Experimental results

According to lab measurements, MgAl2O4 (Fd-3m, ceramic, spinel, sintered, about 5% porosity) has a Young's modulus of 240 GPa.
In the laboratory, FeB (298 K) shows a Young's modulus of 343 GPa.
In the laboratory, Ir (Fm-3m, fcc) shows a Young's modulus of 515 GPa.
In the laboratory, CrN (Fm-3m, B1-NaCl) shows a Young's modulus of 400 GPa.
In the laboratory, SiO2 (amorphous, fused silica) shows a Young's modulus of 73.3 GPa.
According to lab measurements, ZrC (polycrystal, cubic, isotropic average from single-crystal data, 293 K) has a Young's modulus of 407 GPa.
In the laboratory, Ta (bcc) shows a Young's modulus of 186.33 GPa.
In the laboratory, ZnO (P63mc, wurtzite, average computed from measured stiffnesses) shows a Young's modulus of 126 GPa.
In the laboratory, Al2O3 (ceramic, 99% alumina, 3.85 g/cm3) shows a Young's modulus of 345 GPa.
According to lab measurements, Ti (film, 2 um film on Si) has a Young's modulus of 98 GPa.
In the laboratory, SiC (ceramic, α, sintered, approximate, 298 K) shows a Young's modulus of 480 GPa.
In the laboratory, Mg87.5Ca5Ni7.5 (amorphous) shows a Young's modulus of 47 GPa.